Table 3. Forbidden gap of some solids
Material	E_g (eV)
cadmium germanium diphosphide	1.8
K4GeSe4	2.46
barium digermanide	1.0
KYGeS4	3.15
Y6Ge2.5S14	1.71
magnesium germanium diphosphide (MgGeP2)	2.0
YNiGe3	0
AGGS (AgGaGeS4)	2.8
CeFe2Ge2	0
germanium(IV) selenide	2.5